Values from experiment

formula	Vickers hardness (measured) [kgf/mm²]
TiN (film, 0.25 N load, 17 um film, reactive evaporation at 150 C, 0.11 Pa N2)	1500
W2B5	2700
W (polycrystal, powder metallurgy, up to 98.2% dense)	344
Sn (electrolytically polished)	5
ZrO2 (293 K)	1100
Rh (film, electroplated, as deposited hard coating)	800
Al (typical value)	25
WC (approximate, carbide in tool steel)	2400
FeAs2 (löllingite, natural mineral, 100 g load, perpendicular to elongation)	486
SiC (ceramic)	2700
WC (HV1, typical mean value)	2400
Pd2Sn (Pnma, paolovite, 50 g load)	380
Pt0.678Rh0.322 (polycrystal, annealed, typical value, composition converted from wt%)	115
Nb0.6Ta0.4 (polycrystal, HV 10, as sintered from hydride powder 2000 °C 10 h, not worked)	76
Nb70Zr10Si20 (amorphous, melt-quenched ribbon, 100 g load)	715
Ag0.942Pt0.058 (10 wt% Pt, annealed)	40